formula	elastic constant C11 (measured) [GPa]
NaCl (293 K)	48.7
Mg0.75Fe0.36Al1.90O4 (pleonaste, spinel, 298 K)	269.5